What is the band gap of copper gallium ditelluride (CuGaTe2)? It is approximately 1.23 eV. For Cu2PbGeS4, $E_g$ = 1.55 eV. Take the band gap of Cu2SrGeS4 to be approximately 2.8 eV. CuBaSiTe3's band gap is 1.65 eV.